Experimental results

When PbS (298 K) is measured, the hole mass is 0.29 m_e.